compound & method & density [g/cm³] \\
\hline
Li3NbS4 (Fm-3m, powder, rock salt, mechanochemically prepared, may contain amorphous phase) & experiment & 2.92 \\
Cr2As & experiment & 7.04 \\
Ca3Al2Si3O12 (grossularite (garnet)) & experiment & 3.59 \\
TaBe2 & experiment & 8.95 \\
Al2SiO5 (P-1, kyanite, specific gravity) & experiment & 3.6 \\
Tb (hcp) & experiment & 8.2294 \\
Ni(UO2)2(VO4)2(H2O)4 (Pnma, X-ray density) & experiment & 4.51 \\
Rh (initial density of shock samples) & experiment & 12.428 \\